| composition | density [g/cm³], measured |
|---|---|
| Cu3VS4 (sulvanite, specific gravity) | 4 |
| Cr2O3(H2O)2 | 3.3 |